When Pt (2000 K) is measured, the Seebeck coefficient is -31.23 μV/K.
When Cd (273 K) is measured, the Seebeck coefficient is 1.8 μV/K.
When CdSb (3.6e+17 carriers per cm³, Cu-doped, p-type, 298 K) is measured, the Seebeck coefficient is 500 μV/K.
When Sc (1500 K) is measured, the Seebeck coefficient is 10.2 μV/K.
When Cd3As2 (4e+18 carriers per cm³, tetragonal, n-type, printed without sign, 300 K) is measured, the Seebeck coefficient is -46 μV/K.
When Pt (600 K) is measured, the Seebeck coefficient is -11.33 μV/K.
When TiS2 (P-3m1, 2.8e+20 carriers per cm³, CdI2 type, n-type, near-stoichiometric, in the basal plane, 300 K) is measured, the Seebeck coefficient is -251 μV/K.
When HfB2 (298 K) is measured, the Seebeck coefficient is -1 μV/K.